{"formula": "KBH4", "source": "experimental", "melting point [°C]": 585}
{"formula": "Gd2SiO5 (Ce-doped scintillator)", "source": "experimental", "melting point [°C]": 1900}